Measured properties

When GdFe2 (Fd-3m, cubic Laves, for Fe, 80 K) is measured, the hyperfine field is 23 T.
Researchers measured Gd2Co14B (4c site, for Co, 4.2 K) and found that its hyperfine field is 18 T.
When Fe (dilute impurity in iron host, for V) is measured, the hyperfine field is 8.7 T.
Researchers measured Fe5Ge3 (P63/mmc, β, B8_2, 2d site, for Fe, 84 K) and found that its hyperfine field is 20 T.